Experiment gives SmS (black (semiconducting)) a pressure slope of the gap of -100 meV/GPa.

Experiment gives GaP (indirect gap, 300 K) a pressure slope of the gap of -24 meV/GPa.

Experiment gives Ga0.5In0.5P a pressure slope of the gap of 84 meV/GPa.

Experiments find that InP (direct) has a pressure slope of the gap of 80 meV/GPa.

Experiments find that Si (conduction minimum at X) has a pressure slope of the gap of -15 meV/GPa.

Experiment gives PbTe (conduction minimum at L) a pressure slope of the gap of -74 meV/GPa.

Experiment gives GaAs (300 K) a pressure slope of the gap of 117 meV/GPa.

Experiments find that Si (indirect gap, valence Gamma to conduction X) has a pressure slope of the gap of -15 meV/GPa.

Experiment gives GaAs (film, direct gap, high-purity n-type, photoluminescence under hydrostatic pressure, 5 K) a pressure slope of the gap of 107.4 meV/GPa.

Experiment gives GaAs (direct, conduction minimum at Gamma) a pressure slope of the gap of 120 meV/GPa.

Experiments find that CdTe has a pressure slope of the gap of 80 meV/GPa.

Experiment gives InP (direct gap, linear term of quadratic fit, absorption and photoluminescence, 298 K) a pressure slope of the gap of 84 meV/GPa.

Experiments find that C60 (film, fullerene, initial zero-pressure slope, high-energy absorption threshold, optical absorption edge) has a pressure slope of the gap of -140 meV/GPa.

Experiments find that GaAs (direct gap, n-type, 0-10 kbar, photocurrent spectroscopy) has a pressure slope of the gap of 122 meV/GPa.

Experiments find that Ga0.5In0.5As has a pressure slope of the gap of 109.5 meV/GPa.

Experiment gives InP (6.7e+15 carriers per cm³, direct gap, n-type, linear coefficient of quadratic fit, photoluminescence, 298 K) a pressure slope of the gap of 85 meV/GPa.

Experiments find that TlSe (I4/mcm, TlSe type, indirect gap, optical absorption) has a pressure slope of the gap of -200 meV/GPa.

Experiments find that GaAs has a pressure slope of the gap of 115 meV/GPa.

Experiment gives Ge (indirect gap) a pressure slope of the gap of 50 meV/GPa.

Experiment gives ZnTe (direct edge, linear term of quadratic fit up to 11.9 GPa, absorption, 298 K) a pressure slope of the gap of 104 meV/GPa.

Experiments find that GaP (indirect gap, Gamma-X) has a pressure slope of the gap of -11 meV/GPa.

Experiments find that InSb has a pressure slope of the gap of 159 meV/GPa.

Experiments find that Te (light polarized parallel to c, to 2 kbar, optical absorption edge) has a pressure slope of the gap of -180 meV/GPa.

Experiment gives InAs (direct gap) a pressure slope of the gap of 100 meV/GPa.